Measured properties

As2O3 (claudetite (monoclinic)) | lab-measured | formation enthalpy -654.8 kJ/mol
Tl6SeI4 (298 K) | lab-measured | formation enthalpy -609.7 kJ/mol
CaSO4(H2O)2 (gypsum (selenite), 298 K) | lab-measured | formation enthalpy -2022.6 kJ/mol
AlOOH (boehmite, 298.15 K) | lab-measured | formation enthalpy -990.4 kJ/mol
B2O3 | lab-measured | formation enthalpy -1262 kJ/mol
PbBr2 (orthorhombic, 298 K) | lab-measured | formation enthalpy -278.7 kJ/mol
Na4SiO4 (298 K) | lab-measured | formation enthalpy -2083 kJ/mol
CsCl (298.15 K) | lab-measured | formation enthalpy -442.31 kJ/mol
CsIO3 (298 K) | lab-measured | formation enthalpy -526.3 kJ/mol
ZrO2 (monoclinic, 298 K) | lab-measured | formation enthalpy -1080 kJ/mol
TiO2 | lab-measured | formation enthalpy -911.2 kJ/mol
CsF | lab-measured | formation enthalpy -550 kJ/mol
H2SeO4 (298 K) | lab-measured | formation enthalpy -538 kJ/mol
CaH2 (298 K) | lab-measured | formation enthalpy -188.7 kJ/mol
V2C | lab-measured | formation enthalpy -147.4 kJ/mol
Na3PO4(H2O)12 (298 K) | lab-measured | formation enthalpy -5477 kJ/mol
LaF3(H2O) (298 K) | lab-measured | formation enthalpy -1987.4 kJ/mol
Cu3AsSe3 (298 K) | lab-measured | formation enthalpy -151.5 kJ/mol
NbC (298 K) | lab-measured | formation enthalpy -140.6 kJ/mol
MoO3 | lab-measured | formation enthalpy -714 kJ/mol
VO (298 K) | lab-measured | formation enthalpy -420 kJ/mol
S (monoclinic, relative to rhombic sulfur, 298 K) | lab-measured | formation enthalpy 0.297 kJ/mol
HgS (cinnabar, 298.15 K) | lab-measured | formation enthalpy -58.155 kJ/mol
Ca4Al2(SO4)(OH)12(H2O)8 (AFm, 298 K) | lab-measured | formation enthalpy -9321.8 kJ/mol